Values from experiment

In the laboratory, CaS2O3(H2O)6 shows a density of 1.9 g/cm³. In the laboratory, WS2 (X-ray density) shows a density of 7.7 g/cm³.